Reported measurements

[experimental] ZnS (P63mc, 4H): unit cell = a = 3.81 Å, c = 12.46 Å
[experimental] Ba2LaRuO6 (powder, monoclinic distorted perovskite): unit cell = a = 6.029 Å, b = 6.043 Å, c = 8.541 Å
[experimental] In2Pb2Si2O9: unit cell = a = 7.02 Å, b = 11.39 Å, c = 10.54 Å
[experimental] Pb27Al1.6Mn0.4(Si6O15)2(SO4)2O10(OH)24 (hexagonal): unit cell = a = 9.203 Å, c = 25.72 Å
[experimental] Ba10(V0.60Mn0.40O4)6F2 (P63/m, apatite): unit cell = a = 10.368 Å, c = 7.851 Å
[experimental] La2Ni2Mg (P4/mbm, Mo2FeB2 type): unit cell = c = 3.944 Å
[experimental] Cr23C6 (fcc): unit cell = a = 10.638 Å
[experimental] FeNb4Si (I4/mcm, CuAl2 type): unit cell = a = 6.193 Å, c = 5.056 Å
[experimental] KAlSi2O6(H2O) (potassium analcite, cubic, synthetic hydrated leucite): unit cell = a = 13.79 Å
[experimental] HgS (cinnabar): unit cell = a = 4.16 Å, c = 9.54 Å
[experimental] Na12K3Ca6Fe3Zr3Si26O73(OH)Cl2 (R3m, davinciite): unit cell = a = 14.296 Å, c = 30.023 Å
[experimental] CuFeS2 (cubic β, minority phase (26%) in natural chalcopyrite sample): unit cell = a = 5.273 Å
[experimental] CeTmS3 (CeTmS3 type, monoclinic, angle is gamma): unit cell = a = 11.09 Å, c = 3.98 Å
[experimental] Fe2F5(H2O)2 (inverse weberite, 298 K): unit cell = c = 6.652 Å
[experimental] MnNb2O6 (columbite): unit cell = b = 5.776 Å
[experimental] Ti0.301Fe0.699 (P63/mmc, C14 (MgZn2 type), 298 K): unit cell = a = 4.783 Å, c = 7.815 Å
[experimental] S (orthorhombic): unit cell = a = 10.48 Å
[experimental] Cu8SiS6 (orthorhombic): unit cell = c = 9.772 Å
[experimental] Al2S3 (P63mc, wurtzite, 298 K): unit cell = a = 3.579 Å, c = 5.829 Å
[experimental] U3O7 (α, tetragonal, synthetic): unit cell = a = 5.472 Å, c = 5.397 Å
[experimental] Mo2.06S3 (monoclinic): unit cell = a = 8.633 Å, b = 3.208 Å
[experimental] MoSi2 (I4/mmm, C11b): unit cell = a = 3.19 Å, c = 7.83 Å
[experimental] CdTe (F-43m, zincblende): unit cell = a = 6.444 Å
[experimental] Cu (film, nearly pure Cu intermediate layer of film evaporated from Cu-5%Sn-2%Mn alloy): unit cell = a = 3.62 Å
[experimental] Nb3Ge (Pm-3n, A15, CVD, unirradiated, about 76 at% Nb): unit cell = a = 5.143 Å
[experimental] YTaO4 (powder, M' (monoclinic), Eu-activated phosphor, Li2SO4 flux): unit cell = a = 5.304 Å, b = 5.457 Å, c = 5.117 Å
[experimental] U0.81Pu0.19O2 (Fm-3m, fluorite): unit cell = a = 5.456 Å
[experimental] Ge12Sb2Te15 (trigonal): unit cell = c = 10.397 Å
[experimental] Fe (P63/mmc, film, hcp, metastable, epitaxial on Ru, about 6 layers): unit cell = a = 2.63 Å, c = 4.15 Å
[experimental] NbS2Cl2 (NbS2Cl2 type, monoclinic, C2/m cell): unit cell = b = 11.113 Å
[experimental] SrPt2 (Fd-3m, Cu2Mg type (C15)): unit cell = a = 7.742 Å
[experimental] Li0.9Mo6O17 (monoclinic): unit cell = a = 12.762 Å, b = 5.523 Å, c = 9.499 Å